Experimental results

Researchers measured Ge (monolayer, germanene, buckled germanene layer on Ge2Pt clusters, 298 K) and found that its unit cell is a = 4.3 Å. Researchers measured RhSn2 (D2_b, phase stable below 500 C) and found that its unit cell is a = 4.49 Å. Researchers measured CuFe6(PO4)4(OH)8(H2O)4 (chalcosiderite) and found that its unit cell is a = 7.88 Å, b = 10.2 Å, c = 7.67 Å. When Si38Te16 (R3c, rhombohedral type-I clathrate, hexagonal axes, synthesised at 5 GPa, 1200 C) is measured, the unit cell is a = 14.79 Å, c = 18.11 Å. When Hf (Im-3m, β, bcc, phase stable above 1995 C) is measured, the unit cell is a = 3.61 Å. Researchers measured Pr3Co11B4 (P6/mmm, Ce3Co11B4 type, 400 K) and found that its unit cell is a = 5.15 Å, c = 9.81 Å. Researchers measured PdTe (P63/mmc, NiAs type) and found that its unit cell is a = 4.13 Å, c = 5.66 Å. When MnSi1.7361 (Nowotny chimney-ladder, incommensurate, Mn subsystem of incommensurate composite, 298 K) is measured, the unit cell is c = 4.37 Å. When CuInSe2 (I-42d, film, chalcopyrite, 298 K) is measured, the unit cell is a = 5.79 Å, c = 11.59 Å. When Ni10P3Sn (Ni10P3Sn type, annealed at 850 °C, in Ni-P-Sn multiphase sample) is measured, the unit cell is c = 9.63 Å. When Na2Ge2Se5 (orthorhombic, first modification) is measured, the unit cell is c = 11.01 Å. Researchers measured Mo2N (γ, face-centred cubic) and found that its unit cell is a = 4.17 Å.